formula & method & static permittivity \\
\hline
SiO2 (amorphous, film, plasma-deposited film) & experiment & 4.9 \\
Ta2O5 (film, anodic oxide) & experiment & 25 \\
Al2O3 (at 14 GHz, 298 K) & experiment & 9.3 \\
Al2O3 (film, ALD film) & experiment & 8.2 \\